Experimental results

composition & method & refractive index \\
\hline
LiTaO3 (R3c, at 600 nm, along c, 298 K) & experiment & 2.1878 \\
SiO2 (at 589 nm, tridymite, mean of principal indices) & experiment & 1.476 \\
NiSO4(H2O)6 (at 486.1 nm, in the basal plane) & experiment & 1.5173 \\
LiF (at 400 nm, relative to air, 293 K) & experiment & 1.3987 \\
BaSO4 (at 589 nm, barytes, least principal value) & experiment & 1.636 \\
ZrO2 (at 589 nm, baddeleyite, monoclinic, middle principal value) & experiment & 2.19 \\
Lu1.8Y0.2SiO5 (at 420 nm, Ce-doped) & experiment & 1.82 \\
Pb3(PO4)2 (at 589 nm, hexagonal) & experiment & 1.95 \\
UO2 & experiment & 2.35 \\
C (Fd-3m, at 1064 nm, diamond) & experiment & 2.3914 \\
In2Cl3 (greatest principal value) & experiment & 1.718 \\
AlO(OH) (at 589 nm, diaspore, least principal value) & experiment & 1.694 \\
Mg2(B2O4(OH))(OH) (at 589 nm, szaibelyite, least principal value) & experiment & 1.576 \\
K2Cr2O7 (at 670 nm, triclinic, middle principal value) & experiment & 1.7209 \\
FeO(OH) (at 589 nm, goethite, pure, greatest principal value) & experiment & 2.415 \\
Fe3(AsO4)2(H2O)8 (P-1, at 589 nm, symplesite, least principal value) & experiment & 1.635 \\